NdB6 (load presumably 490 mN) by measurement -> microindentation hardness 25.01 GPa
MoB (β, orthorhombic) by measurement -> microindentation hardness 25 GPa
ZrC by measurement -> microindentation hardness 26 GPa
Si (approximate) by measurement -> microindentation hardness 12 GPa
TiC (film, 50 g load, CVD coating on WC-6%Co, CH4 flow 105 cm3/min) by measurement -> microindentation hardness 23.5 GPa
TaC (ceramic) by measurement -> microindentation hardness 18 GPa
C ((100) face, diamond, dry) by measurement -> microindentation hardness 130 GPa
SiO2 (quartz) by measurement -> microindentation hardness 12.2 GPa
Cr2AlC (MAX phase, average over Vickers, Berkovich and spherical tips on two orthogonal surfaces) by measurement -> microindentation hardness 9 GPa
TiN (film, arc-deposited coating, 0 at% Si) by measurement -> microindentation hardness 25 GPa
Mo2B (load 0.5 N, 298 K) by measurement -> microindentation hardness 24.5 GPa
AgI (F-43m, sphalerite) by measurement -> microindentation hardness 0.065 GPa
HfO2 (1373 K) by measurement -> microindentation hardness 2.54 GPa
CdSiP2 (I-42d, chalcopyrite) by measurement -> microindentation hardness 10.5 GPa
CdSiAs2 (I-42d, chalcopyrite) by measurement -> microindentation hardness 6.1 GPa
Cu2GeS3 (H.T.) by measurement -> microindentation hardness 4.55 GPa
Al2O3 (ceramic, purity above 99.5%, zero porosity) by measurement -> microindentation hardness 23 GPa
Cu2GeS3 (high-temperature form) by measurement -> microindentation hardness 4.55 GPa
Al23O27N5 (ceramic) by measurement -> microindentation hardness 19.5 GPa
Al7Cu4Ni (1-h indentation hold, 573 K) by measurement -> microindentation hardness 5.8 GPa
TaB2 (hexagonal) by measurement -> microindentation hardness 25 GPa